Laboratory data

Pb (at solidus, along solidification direction) was studied experimentally, and its thermal conductivity equals 32.4 W/(m K).
As measured, Be (grade I-70H) is found to have a thermal conductivity of 194 W/(m K).
As measured, ThO2 (ceramic, sintered, zero porosity, 1100 K) is found to have a thermal conductivity of 3 W/(m K).
Cu (1273 K) was studied experimentally, and its thermal conductivity equals 340 W/(m K).
Al2O3 (ceramic, typical value) was studied experimentally, and its thermal conductivity equals 30 W/(m K).
As measured, LiMn2O4 (298 K) is found to have a thermal conductivity of 3.43 W/(m K).
Pd (Fm-3m, fcc, 273 K) was studied experimentally, and its thermal conductivity equals 66.9 W/(m K).
PbS (Fm-3m, rock salt, lattice part, 298 K) was studied experimentally, and its thermal conductivity equals 2.75 W/(m K).